Gd2Fe23B3 (I-43d) | experimental | Curie temperature 689 K
YFe10V2 (I4/mmm, ThMn12 type) | experimental | Curie temperature 532 K
MnSb (P63/mmc, NiAs type) | experimental | Curie temperature 573 K
Ho0.6Gd0.4Al2 (in a field of 19 kOe) | experimental | Curie temperature 87 K
YNi5 (amorphous) | experimental | Curie temperature 27 K
Co2ZrSn (Fm-3m, L2_1) | experimental | Curie temperature 444 K
Fe2.027Ti0.973 | experimental | Curie temperature 70 K
HoFe2H4.47 | experimental | Curie temperature 287 K
Au4V | experimental | Curie temperature 56 K
Mn53Sb47 | experimental | Curie temperature 450 K
Fe4N | experimental | Curie temperature 765 K
CrO2 | experimental | Curie temperature 397 K
ErAl2 | experimental | Curie temperature 12.5 K
NdRu4Sb12 (Im-3, filled skutterudite) | experimental | Curie temperature 1.3 K
Co64V15Si6Al15 (Fm-3m, L2_1 parent phase, parent phase, above martensitic transformation) | experimental | Curie temperature 195 K
MnFe4Si3 | experimental | Curie temperature 325 K
Nd0.85Sr0.15MnO3 | experimental | Curie temperature 130 K
Pd0.9667Ni0.0333 | experimental | Curie temperature 27 K
Tb2Fe17C2.5 (R-3m, Th2Zn17 type, C content approximate) | experimental | Curie temperature 680 K
Co (face-centred cubic) | experimental | Curie temperature 1394 K
Fe80P13C7 (amorphous) | experimental | Curie temperature 585.9 K
La0.5Ca0.45Ag0.05MnO3 (Pnma, powder, orthorhombic perovskite, in 0.05 T) | experimental | Curie temperature 238 K
Co1.4Fe0.6P (approximate) | experimental | Curie temperature 286 K
Eu0.96Gd0.04O (Fm-3m, rock-salt, 4% Gd doped, highest value reached) | experimental | Curie temperature 170 K